compound	superconducting temperature (experimental) [K]
LaRu4Sb12 (Im-3, filled skutterudite)	2.8